Reported measurements

- Ca8Mg10(PO4)12 (grand mean over phosphate tetrahedra, for P-O): bond length (lab-measured) 1.538 Å
- CaCuP2O7 (P21/c, for Ca-O): bond length (lab-measured) 2.399 Å
- AgNpO2(SeO3) (β, Se(1) site, two bonds, for Se-O): bond length (lab-measured) 1.697 Å
- Al (Fm-3m, fcc, for Al-Al, 298 K): bond length (lab-measured) 2.864 Å
- In2Ni21P6 (Fm-3m, Cr23C6 type, for Ni-P): bond length (lab-measured) 2.168 Å
- Ca2CrO4Cl (mean, Cr(V), tetrahedral, for Cr-O): bond length (lab-measured) 1.7 Å
- Ca(HSO4)2(H2SO4)2 (mean S-O (not S-OH) in H2SO4 groups, for S-O): bond length (lab-measured) 1.431 Å
- RbAuO2 (Cmcm, KCuO2 type, for Rb-O): bond length (lab-measured) 2.8 Å
- BaSe (Fm-3m, rock-salt, for Ba-Se): bond length (lab-measured) 3.297 Å
- Bi(OH)CrO4 (orthorhombic, mean over 5 or 6 nearest O, for Bi-O): bond length (lab-measured) 2.38 Å
- Sn2S3 (oP20, for Sn-S): bond length (lab-measured) 2.5 Å
- V16N1.5 (P42/mnm, tetragonal, shorter of two N-V distances, for N-V): bond length (lab-measured) 1.88 Å
- MgAu (Pm-3m, CsCl type, for Mg-Au): bond length (lab-measured) 2.83 Å
- NiSbS (ullmannite, for Ni-Sb): bond length (lab-measured) 2.57 Å
- CuInSe2 (I-42d, powder, chalcopyrite, slightly In-rich, for In-Se, 300 K): bond length (lab-measured) 2.588 Å
- SiC (P63mc, carborundum III (B5 type), for Si-C): bond length (lab-measured) 1.9 Å